Measured properties

- Ti0.85Rh0.15 (Im-3m, β-Ti, annealed at 600 to 1000 C): unit cell (lab-measured) a = 3.214 Å
- Ni (film, Ni coating on stainless steel, before CVD): unit cell (lab-measured) a = 3.518 Å
- SiP2O7 (K6_1 type, cubic): unit cell (lab-measured) a = 7.48 Å
- PbSnSeS2 (orthorhombic): unit cell (lab-measured) a = 8.902 Å, b = 3.84 Å, c = 14.197 Å
- Ti (α): unit cell (lab-measured) c = 4.683 Å
- Sr2PrSbO6 (tetragonal): unit cell (lab-measured) a = 8.39 Å, c = 8.362 Å
- Cu2MnAl (Fm-3m, L21, 298 K): unit cell (lab-measured) a = 5.95 Å
- TiFe (A2, probably ordered as B2 type): unit cell (lab-measured) a = 2.97 Å
- CaTa2O6 (orthorhombic): unit cell (lab-measured) a = 11.068 Å, b = 7.505 Å, c = 5.378 Å
- Ca(UO2)6(CO3)5(OH)4(H2O)6 (sharpite, orthorhombic): unit cell (lab-measured) a = 21.99 Å, b = 15.63 Å
- (NH4)6Zr2(OH)2(CO3)6(H2O)3: unit cell (lab-measured) a = 18.06 Å, b = 11.58 Å, c = 6.99 Å
- NiCr2O4 (tetragonally distorted spinel, pseudo-cubic face-centred cell axes): unit cell (lab-measured) a = 8.24 Å
- KAlSi3O8 (sanidine): unit cell (lab-measured) a = 8.539 Å, b = 13.015 Å, c = 7.179 Å
- RuAsS (arsenopyrite type, 298 K): unit cell (lab-measured) b = 5.913 Å
- (NH4)2Mn2(BeF4)3 (P213, powder, langbeinite type): unit cell (lab-measured) a = 10.217 Å
- EuPt4Ge12 (Im-3, filled skutterudite): unit cell (lab-measured) a = 8.636 Å
- LuFe0.85Co0.15O3 (powder, perovskite): unit cell (lab-measured) a = 5.198 Å, b = 5.537 Å, c = 7.524 Å
- Ca10CO3(PO4)6H2O (H5_7 type): unit cell (lab-measured) a = 9.42 Å, c = 6.89 Å
- Cs3Rh(NO2)6 (J2_1 or related): unit cell (lab-measured) a = 11.3 Å
- Al2SiO4F2 (topaz): unit cell (lab-measured) a = 4.65 Å, b = 8.8 Å, c = 8.4 Å
- Os (hcp): unit cell (lab-measured) a = 2.734 Å, c = 4.32 Å
- LiZnP (F-43m, MgAgAs type): unit cell (lab-measured) a = 5.755 Å
- H2Si2O5 (monoclinic, P2/c): unit cell (lab-measured) a = 11.286 Å, b = 9.905 Å, c = 8.377 Å
- EuNd2S4 (I-43d, Th3P4 type): unit cell (lab-measured) a = 8.607 Å
- Rb3B7O12 (triclinic): unit cell (lab-measured) a = 6.603 Å, b = 6.632 Å, c = 30.085 Å
- Ca4In2N (tetragonal): unit cell (lab-measured) a = 4.911 Å
- CrBr3 (R-3, BiI3 type): unit cell (lab-measured) a = 6.308 Å
- CsY(SO4)2 (monoclinic, B2 setting, unique axis c): unit cell (lab-measured) a = 9.401 Å, b = 7.745 Å, c = 5.291 Å
- Y2NiMnO6 (double perovskite): unit cell (lab-measured) a = 5.228 Å, b = 5.552 Å, c = 7.487 Å
- SrTiO3 (Pm-3m, cubic perovskite, 298 K): unit cell (lab-measured) a = 3.905 Å
- SrMo0.5Co0.5O3 (perovskite, cubic, above 320 C): unit cell (lab-measured) a = 7.918 Å
- AlAs (cubic): unit cell (lab-measured) a = 5.631 Å